Values from experiment

compound, source, core-level binding energy [eV]
"Na (2p1/2, for Na)", measured, 30.81
"CaCO3 (film, 1s, for C)", measured, 290.6
"Cs (3p1/2, relative to vacuum level, for Cs)", measured, 1068.9
"SiN0.87 (amorphous, film, N 1s peak maximum, hydrogenated film, referenced to Ar 2p3/2 set at 242 eV, for N)", measured, 397.5
"V (L3 (2p3/2), relative to Fermi level, for V)", measured, 512.6
"WO3 (powder, 4f7/2, for W)", measured, 35.9
"B2O3 (amorphous, O 1s, for O)", measured, 533.3
"MgO (2s, for Mg)", measured, 90
"Mn (3p1/2, relative to Fermi level, for Mn)", measured, 47.2
"Ta (4s, for Ta)", measured, 563.4
"MnBi4Te7 (3d3/2, for Te)", measured, 582.61
"K2CO3 (C 1s, for C)", measured, 289.3
"Nb (2p3/2, for Nb)", measured, 2368.2
"K3PdF6 (powder, 2p3/2, for K)", measured, 293.2
"PbSO4 (anglesite, 4f7/2, in mixture with ZnS, curve-fitted, for Pb, 298 K)", measured, 139.8
"NiO (2p3/2, main peak, lower component, for Ni)", measured, 853.9